Values from experiment

Sr3Sc2O5Cu2S2 (undoped) | measured | band gap 3.14 eV
GaSb (0 K) | measured | band gap 0.81 eV
Hg0.8Cd0.2Te (approximate value, 77 K) | measured | band gap 0.1 eV
LiGaSe2 (298 K) | measured | band gap 3.34 eV
Cu2S (γ, indirect, converted from CdS, transmission and reflection, 80 K) | measured | band gap 1.26 eV
SbSI (P21, ferroelectric, indirect, light polarised perpendicular to c, indirect absorption edge analysis, in the basal plane, 93 K) | measured | band gap 2.02 eV
InP (cubic, -43m) | measured | band gap 1.35 eV
CsI | measured | band gap 6.37 eV